Experimental results

KI (Fm-3m, NaCl structure, low-temperature limit, calorimetric, 0 K) was studied experimentally, and its Debye temperature equals 132 K.
Ba8Ga16Ge30 (diffraction) was studied experimentally, and its Debye temperature equals 300 K.
As measured, Pb (from specific heat at higher temperatures, calorimetric) is found to have a Debye temperature of 88 K.
Nd (low-temperature limit, approximate) was studied experimentally, and its Debye temperature equals 140 K.
C (Fd-3m, diamond, calorimetric) was studied experimentally, and its Debye temperature equals 1910 K.
Ni (low-temperature limit, calorimetric, 10 to 26 K) was studied experimentally, and its Debye temperature equals 459 K.
Bi (Debye fit where heat capacity is half the Dulong-Petit value, calorimetric) was studied experimentally, and its Debye temperature equals 120 K.
As measured, AgCl (Fm-3m, NaCl type, diffraction, 298 K) is found to have a Debye temperature of 149 K.